GaAs (acceptor, substitutional, for Fe, 218 K) by measurement -> defect level above the valence band 0.6 eV
GaN (acceptor, N site, for Si) by measurement -> defect level above the valence band 0.19 eV
Si (for interstitial B-substitutional C pair) by measurement -> defect level above the valence band 0.29 eV
Si (donor, interstitial site, for interstitial Fe) by measurement -> defect level above the valence band 0.38 eV
SiC (P63mc, film, 4H, boron-related D centre, for B) by measurement -> defect level above the valence band 0.55 eV
GaAs (thermal emission activation energy, for Cu) by measurement -> defect level above the valence band 0.14 eV
Ge (for Ni-H complex) by measurement -> defect level above the valence band 0.154 eV
Si (donor, for P) by measurement -> defect level above the valence band 1.056 eV